Laboratory data

compound & method & linear thermal expansion coefficient [10⁻⁶/K] \\
\hline
BaNdCo1.2Fe0.8O6 (double perovskite, oxygen-deficient (O6-delta), high-temperature range, may include chemical expansion, 623 to 1273 K) & experiment & 22 \\
Ce2Mg3(NO3)12(H2O)24 (trigonal, along c, 80 K) & experiment & 36 \\
Si (300 K) & experiment & 2.6 \\
Cu (wrought, 293 to 473 K) & experiment & 16 \\
V (1500 K) & experiment & 14 \\
Pt (Fm-3m, fcc, 293 to 373 K) & experiment & 9.1 \\
GaN (P63mc, wurtzite, along a, 1073 K) & experiment & 5.6 \\
Al2SiO4F2 (topaz, along c, 273 K) & experiment & 5.2 \\
Pb (at standard temperature) & experiment & 27 \\
Pr (P63/mmc, α, in the basal plane, 297 K) & experiment & 4.5 \\
Mg2Al4Si5O18 (ceramic, cordierite, sample density 2.51 g/cm3, 298 to 1373 K) & experiment & 2.7 \\
LiIO3 (hexagonal, along a) & experiment & 28 \\
Be3Al2Si6O18 (beryl (emerald), in the basal plane, 313 K) & experiment & 1.4 \\
V2O5 (orthorhombic, along a, 298 to 873 K) & experiment & 2 \\
SiC (ceramic, mean up to the stated temperature) & experiment & 5.9 \\
Tl (500 K) & experiment & 32 \\
LiCaAlF6 (P-31c, colquiriite, Cr3+-doped, along a) & experiment & 22 \\
Fe (773 K) & experiment & 16 \\
Th (273 to 373 K) & experiment & 11 \\
Mo2C (β, hexagonal) & experiment & 7.8 \\
InSb (293 K) & experiment & 5 \\
Na0.59K0.41AlSiO4 (nepheline, along a, 300 K) & experiment & 20 \\
Ta (297 to 1139 K) & experiment & 7.1 \\
Ag (14 K) & experiment & 0.47 \\
SnTe (298 K) & experiment & 23 \\
Si3N4 (ceramic, hot pressed, approximate) & experiment & 3.2 \\
Cu0.332Ni0.668 (well-annealed, provisional evaluated values, 800 K) & experiment & 18 \\
ZnO (P63mc, wurtzite, in the basal plane, 700 K) & experiment & 7.5 \\
Re0.248W0.752 (25 wt% Re, well-annealed, provisional values, 2600 K) & experiment & 9.5 \\
ZrC (approximate) & experiment & 7.1 \\
Al (soft, 273 to 673 K) & experiment & 26 \\
Pb (Fm-3m, fcc, 298 K) & experiment & 29 \\